composition	band gap (lab-measured) [eV]
Te (hexagonal, 298 K)	0.3
CdTe (direct, exciton position extrapolated to 300 K plus binding energy, piezoreflectance, 300 K)	1.53
GaN (300 K)	3.49
HfO2 (film, thin gate dielectric film on Si, local tunnelling gap, scanning tunnelling spectroscopy)	4.6
InN (Varshni fit extrapolated to 0 K, 0 K)	0.69
SiC (P63mc, 4H, indirect, 300 K)	3.28
CuInSe2 (direct, 0 K)	1.06
Nd2O3	4.6
SiC (P63mc, 6H, indirect, exciton energy gap (exciton binding energy not added), low temperature, optical absorption and luminescence)	3.02
SiC (R3m, 15R, excitonic gap, Eg minus exciton binding energy, 2 K)	2.99
GaAs (direct, 0 K)	1.58
CoGeTe (orthorhombic, approximate)	0.6
FeSi (P213, B20, approximate value, low-temperature ground state, photoelectron spectroscopy)	0.06
AlSb (F-43m, zincblende, 0 K)	1.6
CuInGeSe4 (tetragonal)	1.26
KI (Fm-3m, rock salt, mostly low-temperature values)	6.34
CuInS2 (film, spray pyrolysis)	1.3
Bi0.78Sb0.22 (thermal gap, from low-temperature resistance, resistance vs temperature)	0.004
ZnO (0 K)	3.4
Lu2O3 (film, 300 K)	5.4
GaAs (300 K)	1.42
C (diamond, near room temperature)	5.47
KAgTeS3 (β)	2.4
Si (diamond, indirect, 300 K)	1.12
ZnSe	2.9
Te (hexagonal, 300 K)	0.35
In0.45Ga0.55P (on GaAs substrate)	1.93
CdGa2Se4 (direct, E perpendicular to c, absorption and thermoreflectance, 90 K)	2.68
PbSe (direct, 300 K)	0.27
AgGaS2 (298 K)	2.75
Sn2S3 (indirect, XPS and IPES, 300 K)	1.1
P (monolayer, black phosphorus, electronic (quasiparticle) gap, approximate)	2.05